[experimental] Tl2TeO3 (β): monoclinic angle β = 109.67 °
[experimental] SiO2 (α tridymite): monoclinic angle β = 117.67 °
[experimental] NaMgAl5(PO4)4(OH)6(H2O)2 (matioliite): monoclinic angle β = 110.97 °
[experimental] FeO(OH) (akaganeite, I2/m setting): monoclinic angle β = 90.03 °
[experimental] CaB3O5(OH) (fabianite): monoclinic angle β = 113.3 °
[experimental] AgNCO (cyanate, monoclinic, 298 K): monoclinic angle β = 91 °
[experimental] Na3In(PO4)2 (α (low-temperature, monoclinic), alternative cell setting): monoclinic angle β = 92.355 °
[experimental] Cu8.12Fe0.29Bi11.54S22 (hodrushite, A2/m setting): monoclinic angle β = 92.15 °
[experimental] FePS3 (FePS3 type): monoclinic angle β = 107.1 °
[experimental] Ca4Al2O6Cl2(H2O)10 (α, AFm, monoclinic): monoclinic angle β = 110.2 °
[experimental] RhBi2 (arsenopyrite, 298 K): monoclinic angle β = 118.2 °
[experimental] Cu2SiTe3 (monoclinic): monoclinic angle β = 99 °
[experimental] Na3AlF6 (cryolite): monoclinic angle β = 90.18 °
[experimental] K6Sn2Te6 (monoclinic): monoclinic angle β = 116.84 °
[experimental] TiS3: monoclinic angle β = 97.32 °
[experimental] Al3(UO2)(PO4)3(OH)2(H2O)13 (moreauite): monoclinic angle β = 92 °
[experimental] NaAl(AsO4)F (durangite, monoclinic): monoclinic angle β = 115.45 °
[experimental] La0.9Eu0.05Y0.05(BO2)3 (powder, α, monoclinic): monoclinic angle β = 93.519 °
[experimental] (NH4)2H2P2O7 (monoclinic): monoclinic angle β = 108.4 °
[experimental] FeAlPO5 (monoclinic): monoclinic angle β = 98.19 °
[experimental] PbAs2S4 (sartorite): monoclinic angle β = 90 °
[experimental] K0.70Sn2.70Bi11.30Se20: monoclinic angle β = 116.88 °
[experimental] V3O4(OH)4 (doloresite): monoclinic angle β = 103.92 °
[experimental] ScPO4(H2O)2 (kolbeckite): monoclinic angle β = 90.7 °
[experimental] TlAs5S8 (bernardite): monoclinic angle β = 91.27 °
[experimental] CoSeO3(H2O)2 (cobaltomenite): monoclinic angle β = 98.85 °
[experimental] (NH4)3HP4O12(H2O)1: monoclinic angle β = 90.67 °
[experimental] KAlSi3O8 (high sanidine, natural, Or91Ab6An3): monoclinic angle β = 115.99 °
[experimental] K(UO2)(CrO4)(OH)(H2O)1.5: monoclinic angle β = 104.1 °
[experimental] CuO (298 K): monoclinic angle β = 99.48 °
[experimental] Ca2Fe0.035Al0.035Si0.93O3.965 (β-Ca2SiO4 type): monoclinic angle β = 94.45 °
[experimental] KNO2 (monoclinic): monoclinic angle β = 114.8 °